According to lab measurements, Pt (average value for heating conductor, 373 K) has a resistivity of 13.7 μΩ cm.
According to lab measurements, Fe (conductivity, low frequency, 298 K) has a resistivity of 10 μΩ cm.
In the laboratory, Rh (293 K) shows a resistivity of 5.1 μΩ cm.
According to lab measurements, Bi (polycrystal, 293 K) has a resistivity of 120.1 μΩ cm.
According to lab measurements, Mo (drawn, 293 K) has a resistivity of 5.7 μΩ cm.
According to lab measurements, Nb (electron-beam melted, 273 K) has a resistivity of 13.1 μΩ cm.
In the laboratory, Tc (P63/mmc, hcp, conductivity) shows a resistivity of 18.2 μΩ cm.
In the laboratory, Ag (77 K) shows a resistivity of 0.26 μΩ cm.
In the laboratory, Mn (200 K) shows a resistivity of 139 μΩ cm.
In the laboratory, Cu0.989Ni0.011 (99 wt% Cu, 273 K) shows a resistivity of 2.71 μΩ cm.
According to lab measurements, CrO2 (300 K) has a resistivity of 300 μΩ cm.
In the laboratory, Mg (99% purity) shows a resistivity of 4.45 μΩ cm.
According to lab measurements, W (ideal resistivity, 295 K) has a resistivity of 5.36 μΩ cm.
According to lab measurements, Cu0.7962Pd0.2038 (293 K) has a resistivity of 17.01 μΩ cm.
In the laboratory, Ca (Fm-3m, FCC, 298 K) shows a resistivity of 3.4 μΩ cm.
According to lab measurements, Al (around room temperature) has a resistivity of 2.655 μΩ cm.
According to lab measurements, Cd (P63/mmc, along c, 293 K) has a resistivity of 8.24 μΩ cm.
According to lab measurements, Li (bcc) has a resistivity of 9.4 μΩ cm.
In the laboratory, Cu (soft, 293 K) shows a resistivity of 1.754 μΩ cm.
According to lab measurements, Tm (298 K) has a resistivity of 76.9 μΩ cm.
According to lab measurements, Li (Im-3m, bcc, 295 K) has a resistivity of 9.4 μΩ cm.
According to lab measurements, Ti3AlCN (MAX phase, residual resistivity ratio 1.5, 300 K) has a resistivity of 40 μΩ cm.
In the laboratory, Fe (purified, 0.05% impurities) shows a resistivity of 10 μΩ cm.
In the laboratory, Ti (273 K) shows a resistivity of 40 μΩ cm.
In the laboratory, Cs2Pt(CN)4Cl0.3 (conductivity along Pt chain) shows a resistivity of 5000 μΩ cm.
In the laboratory, Ni (ideally pure element, intrinsic part, 200 K) shows a resistivity of 3.7 μΩ cm.
In the laboratory, Au0.99Zn0.01 (ordered solid solution) shows a resistivity of 2.98 μΩ cm.
In the laboratory, Sn (293 K) shows a resistivity of 11.6 μΩ cm.
In the laboratory, (Ca80Al20)98.7Au1.3 (amorphous, metallic glass) shows a resistivity of 159 μΩ cm.
According to lab measurements, In (bulk, approximate value, 293 K) has a resistivity of 9.3 μΩ cm.
According to lab measurements, Pb (273 K) has a resistivity of 19.26 μΩ cm.
According to lab measurements, Pb (chemical lead, typical value, 298 K) has a resistivity of 21 μΩ cm.